## Ni(NH4)2(SO4)2(H2O)6 (given as specific gravity)
Measured results
density: 1.923 g/cm³

## Ge2Sb2Te5 (fcc)
Measured results
density: 6.2 g/cm³

## Ni3Si
Measured results
density: 7.91 g/cm³

## InAs (cubic, 298 K)
Measured results
density: 5.67 g/cm³

## Yb2Si2O7 (powder, type C (monoclinic))
Measured results
density: 6.06 g/cm³

## Zn(OH)2
Measured results
density: 3.082 g/cm³

## Cu0.581Ni0.419 (composition converted from percent taken as weight)
Measured results
density: 8.87 g/cm³

## BN (F-43m, polycrystal, cubic, compact pressed at 2275 C, no residual graphitic BN)
Measured results
density: 3.5 g/cm³

## Li3N (P6/mmm, hexagonal)
Measured results
density: 1.28 g/cm³

## SiO2 (medium tridymite, 378 to 453 K)
Measured results
density: 2.23 g/cm³

## Cu (approximate)
Measured results
density: 9 g/cm³

## Ca2Y2(CO3)4(OH)2(H2O)3 (P41212, kamphaugite-(Y), calculated from unit cell)
Measured results
density: 3.14 g/cm³